composition, source, density [g/cm³]
"RbInSnSe4 (polycrystal, monoclinic, calculated from X-ray cell)", experimental, 4.589
"Mg0.94Fe0.06SiO3 (orthorhombic pyroxene, 298 K)", experimental, 3.272
O2 (γ), experimental, 1.34
BeAlSiO4(OH) (euclase), experimental, 3.05